compound	Néel temperature (measured) [K]
U(Pt0.95Pd0.05)3	5
CrAs0.2Sb0.8	500
CeAs (NaCl type)	8
Fe0.67W0.33O0.99F2.01 (powder, annealed 45 h at 600 C, disordered)	215